formula	unit cell (measured)
Cu3SbSe4 (disordered zincblende, high-temperature phase, above 688 K)	a = 5.6 Å
TiS2 (hexagonal)	a = 3.407 Å, c = 5.701 Å